Values from experiment

formula	hole mass (lab-measured) [m_e]
HgTe (band curvature mass, heavy holes, 298 K)	0.5
GaAs (p-type, cyclotron mass, B along [111], light holes, 77 K)	0.09
GaAs (rounded to two digits, heavy holes, 298 K)	0.5
Si (300 K)	1.1
InP (heavy hole, along [111])	0.6
CdS (P63mc, wurtzite, B valence band, in the basal plane)	1
CdTe (F-43m, zincblende, along [001], heavy holes)	0.51
GaAs (F-43m, zincblende, split-off, density-of-states, below 100 K, recommended value)	0.15
ZnSnAs2 (I-42d, chalcopyrite, p-type, from reduced Fermi level)	0.13
C16AsF5 (cyclotron mass at Fermi level, α5 orbit, stage 2 intercalated graphite, in the basal plane)	0.47
GaN (P63mc, wurtzite, heavy holes, 300 K)	1.4
GaN (P63mc, wurtzite, heavy holes)	2.2
CdS (P63mc, wurtzite, light holes)	0.7
Si (Fd-3m, diamond, heavy holes)	0.46
GaSb (density-of-states)	0.44
GaSb (average, from transport data, light holes)	0.05
ZnTe (heavy holes)	0.6
Ge (Fd-3m, diamond, light holes, 4 K)	0.043
CdS (P63mc, wurtzite, density-of-states)	1.3